Values from experiment

Q: What ordered moment has been measured for Y2Fe14B (P42/mnm, 4e site, for Fe, 20 K)?
A: 2.71 μB.

Task: give the experimental result for TmRh4B4 (maximum ordered moment, for Tm, along [010]).
Answer: ordered moment 6.6 μB

Task: give the experimental result for Cr (bcc, maximum moment of sinusoidal modulation, for Cr).
Answer: ordered moment 0.59 μB

Task: give the experimental result for MnTe (hexagonal, for Mn).
Answer: ordered moment 4.6 μB

Task: give the experimental result for V2O3 (monoclinic, approximate, low-temperature phase, for V).
Answer: ordered moment 1.2 μB

Task: give the experimental result for MnGa2O4 (Fd-3m, spinel, Mn2+ on tetrahedral A sites, for Mn).
Answer: ordered moment 3.6 μB

Q: What ordered moment has been measured for NaCrS2 (powder, for Cr)?
A: 2.48 μB.

Q: What ordered moment has been measured for Y2Fe14B (P42/mnm, 8j2 site, for Fe, 4.2 K)?
A: 2.4 μB.

Task: give the experimental result for MnGeO3 (Pbca, orthopyroxene (enstatite type), second Mn sublattice, for Mn, 1.1 K).
Answer: ordered moment 4.27 μB

Task: give the experimental result for Fe4N (Pm-3m, γ' antiperovskite, corner site Fe I, for Fe).
Answer: ordered moment 2.98 μB

Q: What ordered moment has been measured for GeCo2O4 (spinel, for Co)?
A: 3.2 μB.

Task: give the experimental result for CoBr2 (P-3m1, CdI2 type, for Co).
Answer: ordered moment 2.8 μB

Q: What ordered moment has been measured for LaFeAsO0.49H0.51 (powder, for Fe)?
A: 1.2 μB.

Task: give the experimental result for Ni3Mn (Pm-3m, Cu3Au type, long-range order parameter 0.74, for Mn, 0 K).
Answer: ordered moment 3.83 μB

Q: What ordered moment has been measured for TbBi (Fm-3m, for Tb, 4.2 K)?
A: 7.9 μB.

Task: give the experimental result for CrSb (hexagonal, for Cr).
Answer: ordered moment 2.8 μB

Q: What ordered moment has been measured for CsVI3 (P63/mmc, CsNiCl3 type, extrapolated to 0 K, for V)?
A: 1.6 μB.

Q: What ordered moment has been measured for URu2Si2 (I4/mmm, ThCr2Si2 type, for U, along c)?
A: 0.03 μB.

Q: What ordered moment has been measured for DyRh2Ge2 (for Dy)?
A: 9.27 μB.

Q: What ordered moment has been measured for Ca2CuO2Cl2 (tetragonal, average per Cu, well below Neel temperature, for Cu)?
A: 0.25 μB.

Q: What ordered moment has been measured for NpPd3 (for Np)?
A: 2 μB.

Q: What ordered moment has been measured for UAs (for U, 78 K)?
A: 1.93 μB.

Q: What ordered moment has been measured for UOTe (P4/nmm, PbFCl type, for U)?
A: 2 μB.

Task: give the experimental result for CeRh2Si2 (for Ce).
Answer: ordered moment 1.5 μB